Values from experiment

According to lab measurements, Al(OH)3 (288 to 298 K) has a density of 2.4 g/cm³.